Reported measurements

SrI2 | measured | cohesive energy 3.23 eV per atom
Be (sublimation energy) | measured | cohesive energy 3.36 eV per atom
Ar (solid) | measured | cohesive energy 0.078 eV per atom
TlI | measured | cohesive energy 2.1 eV per atom
ZnSe (F-43m, zincblende) | measured | cohesive energy 2.7 eV per atom
Cs2O | measured | cohesive energy 2.58 eV per atom
Si (sublimation energy) | measured | cohesive energy 4.68 eV per atom
NiO (cubic, 0 K) | measured | cohesive energy 4.7237 eV per atom
U (0 K) | measured | cohesive energy 5.55 eV per atom
Ni (fcc) | measured | cohesive energy 4.4 eV per atom
Th (from enthalpy values) | measured | cohesive energy 6.2 eV per atom
Ge | measured | cohesive energy 3.85 eV per atom